Experimental results

By experiment, one obtains for ZnS a cohesive energy of 3.18 eV per atom.
By experiment, one obtains for Li2S a cohesive energy of 3.59 eV per atom.
Measurements on CdO (cubic, 0 K) yield a cohesive energy of 3.1916 eV per atom.
Measurements on SrO (cubic, 0 K) yield a cohesive energy of 5.2008 eV per atom.
By experiment, one obtains for Cd (corrected to 0 K, 0 K) a cohesive energy of 1.16 eV per atom.
By experiment, one obtains for In2Se3 a cohesive energy of 3.05 eV per atom.
By experiment, one obtains for Pt (tabulated as surface binding energy, taken equal to cohesive energy) a cohesive energy of 5.84 eV per atom.
By experiment, one obtains for NbS2 a cohesive energy of 5.68 eV per atom.
Measurements on V (Im-3m, bcc) yield a cohesive energy of 5.3 eV per atom.
By experiment, one obtains for WB (tetragonal, atomization energy from thermochemical data at 298 K, 298 K) a cohesive energy of 7.73 eV per atom.
By experiment, one obtains for Fe a cohesive energy of 4.3012 eV per atom.
By experiment, one obtains for Si (heat of sublimation at 298 K, 298 K) a cohesive energy of 4.69 eV per atom.
By experiment, one obtains for La2O3 (atomization enthalpy at 298 K, from measured heats, 298 K) a cohesive energy of 6.98 eV per atom.
Measurements on Rb (sublimation energy) yield a cohesive energy of 0.858 eV per atom.
By experiment, one obtains for Cl2 (solid, at melting point, not 0 K) a cohesive energy of 1.39 eV per atom.
By experiment, one obtains for Mn (cubic) a cohesive energy of 2.92 eV per atom.
Measurements on Be (sublimation energy) yield a cohesive energy of 3.38 eV per atom.
By experiment, one obtains for Sn (Fd-3m, diamond structure) a cohesive energy of 3.14 eV per atom.
By experiment, one obtains for C (standard sublimation enthalpy) a cohesive energy of 7.43 eV per atom.
By experiment, one obtains for I2 (enthalpy of atomization at 298 K, 298 K) a cohesive energy of 1.1065 eV per atom.
Measurements on Ir2S3 yield a cohesive energy of 5.06 eV per atom.
Measurements on Li (heat of sublimation) yield a cohesive energy of 1.61 eV per atom.
By experiment, one obtains for In (0 K) a cohesive energy of 2.6 eV per atom.
By experiment, one obtains for Cu a cohesive energy of 3.48 eV per atom.